## Al (at 620 nm)
Lab-measured results
refractive index: 1.304

## Na2B(OH)4Cl (at 589 nm, teepleite, along c)
Lab-measured results
refractive index: 1.503

## MgAl2(SO4)4(H2O)22 (at 589 nm, pickeringite, middle principal value)
Lab-measured results
refractive index: 1.48

## MnCO3 (at 589 nm, rhodochrosite, along c)
Lab-measured results
refractive index: 1.595

## Ca10(PO4)6(OH)2 (P21/c, at 589 nm, monoclinic hydroxyapatite, converted from chlorapatite in steam, 0.4 wt% residual Cl, twinned, in the basal plane)
Lab-measured results
refractive index: 1.651

## CdS (P63mc, wurtzite)
Lab-measured results
refractive index: 2.529

## Ca3Mn4(OH)6(H2O)3(PO4)4 (C2/c, at 589 nm, robertsite, least principal value)
Lab-measured results
refractive index: 1.775

## MgF2 (polycrystal, at 9000 nm)
Lab-measured results
refractive index: 1.2269

## CsBr
Lab-measured results
refractive index: 1.6984

## (NH4)2MnF5 (at 589 nm, greatest principal value)
Lab-measured results
refractive index: 1.495

## Al2O3 (at 589 nm, corundum, single value)
Lab-measured results
refractive index: 1.77

## CsI (Tl-doped)
Lab-measured results
refractive index: 1.788

## SiO2 (amorphous, fused silica, 298 K)
Lab-measured results
refractive index: 1.459

## Ag (film, at 200 nm, vacuum-deposited thin film)
Lab-measured results
refractive index: 1.13

## YbF3 (at 14000 nm, probably evaporated film)
Lab-measured results
refractive index: 1.32

## AgAlS2 (I-42d, chalcopyrite)
Lab-measured results
refractive index: 2.3

## AlPO4(H2O)2 (at 589 nm, variscite, least principal value)
Lab-measured results
refractive index: 1.565

## NH4NO3 (Pmmn, at 502 nm, orthorhombic, stable -18 to 32 C, least principal value)
Lab-measured results
refractive index: 1.416

## ZnS (at 633 nm, along [001])
Lab-measured results
refractive index: 2.35

## CaCO3 (at 589 nm, aragonite, greatest principal value)
Lab-measured results
refractive index: 1.685

## AgGaS2 (at 10000 nm, along c, 293 K)
Lab-measured results
refractive index: 2.3012

## CaSiO3 (at 589 nm, pseudowollastonite (α), least principal value)
Lab-measured results
refractive index: 1.61

## Be3Al2Si6O18 (at 589 nm, beryl, yellow variety, along c)
Lab-measured results
refractive index: 1.57

## Na2B5O8(OH)(H2O) (P21/c, at 589 nm, biringuccite, greatest principal value)
Lab-measured results
refractive index: 1.557

## CdSe (P63mc, wurtzite, average between LO phonon and gap (n infinity), in the basal plane, 298 K)
Lab-measured results
refractive index: 2.5

## VOSO4(H2O)6 (at 589 nm, stanleyite, middle principal value)
Lab-measured results
refractive index: 1.519

## MgAlBO4 (at 589 nm, sinhalite, natural gem, some iron, greatest principal value)
Lab-measured results
refractive index: 1.708

## Na3Ir(SO3)3(NH3)3(H2O)6 (at 589 nm, in the basal plane)
Lab-measured results
refractive index: 1.57

## Be3Al2Si6O18 (P6/mcc, at 589 nm, beryl, natural heliodor, 0.64 wt% Fe2O3, alkali-free, along c)
Lab-measured results
refractive index: 1.572

## Si (at 475 nm)
Lab-measured results
refractive index: 4.33

## Zr (at 632.8 nm)
Lab-measured results
refractive index: 2.21

## Ca2B5O8(OH)2Cl (at 589 nm, hilgardite, least principal value)
Lab-measured results
refractive index: 1.63